| composition | heat capacity [J/(mol K)], lab-measured |
|---|---|
| UO3 (γ, 298.15 K) | 81.67 |
| Ru (hcp, 293 K) | 24.2 |
| Ni (mean over 20 to 100 C, 293 to 373 K) | 26.1 |
| GdVO4 (I41/amd, zircon type, Nd-doped, 330 K) | 136.27 |
| Be (polycrystal, grade O-30H) | 16.4 |
| Al (mean over 20 to 100 C, 293 to 373 K) | 24.2 |
| MoO2 (298 K) | 55.9 |
| CaF2 (273 K) | 66.03 |